BeS's band gap is 5.5 eV.

The band gap of OsBe2 is 0 eV, as it is metallic.